Experiments find that MnBe(PO4)(OH) (P21/c, at 589 nm, väyrynenite, least principal value) has a refractive index of 1.64.
Experiments find that ZnSe (ceramic, at 11000 nm, Irtran-4, sintered) has a refractive index of 2.42.
Experiment gives BaCl2(H2O)2 (at 589 nm, least principal value, 298 K) a refractive index of 1.629.
Experiments find that Ca2Mn7Si10O28(OH)2(H2O)5 (at 589 nm, inesite, middle principal value) has a refractive index of 1.639.
Experiment gives SiO2 (amorphous, photonic waveguide material) a refractive index of 1.5.
Experiment gives Al2O3 (at 589 nm, α, corundum) a refractive index of 1.765.
Experiment gives Na3AlF6 (at 589 nm, cryolite, least principal value) a refractive index of 1.338.
Experiment gives RbGa(SO4)2(H2O)12 (at 589 nm, alum, relative to air, 286 to 288 K) a refractive index of 1.4658.
Experiments find that SiC (R3m, at 589 nm, 15R, in the basal plane) has a refractive index of 2.6503.
Experiments find that CdTe (F-43m, zincblende, quoted for 1-30 um, 298 K) has a refractive index of 2.6.
Experiment gives (Na0.82K0.18)2Ca(CO3)2 (Cmc21, at 589 nm, nyerereite, middle principal value) a refractive index of 1.5333.
Experiment gives AgGaS2 (in the basal plane) a refractive index of 2.42.
Experiment gives Cu (film, at 190.7 nm) a refractive index of 0.958.
Experiments find that In4(Fe(CN)6)3 has a refractive index of 1.576.
Experiment gives NH4H2PO4 (at 1014 nm, greatest principal value) a refractive index of 1.5084.
Experiment gives CuBr (at 589 nm, cubic, 298 K) a refractive index of 2.117.